Values from experiment

Cr7C3 (approximate) was studied experimentally, and its Vickers hardness equals 2100 kgf/mm².

CdSnP2 (chalcopyrite, microhardness, load 0.2-0.5 N) was studied experimentally, and its Vickers hardness equals 500 kgf/mm².

CaSiO3 (α, pseudowollastonite) was studied experimentally, and its Vickers hardness equals 1000 kgf/mm².

As measured, TiC (HV1, typical mean value) is found to have a Vickers hardness of 3500 kgf/mm².

PbAs2S4 (P21/c, sartorite) was studied experimentally, and its Vickers hardness equals 196 kgf/mm².

Ga (orthorhombic) was studied experimentally, and its Vickers hardness equals 7.1 kgf/mm².

ZrO2 (polycrystal, arc-melted, 50 g load) was studied experimentally, and its Vickers hardness equals 701 kgf/mm².

Ag0.972Pt0.028 (5 wt% Pt, annealed) was studied experimentally, and its Vickers hardness equals 33 kgf/mm².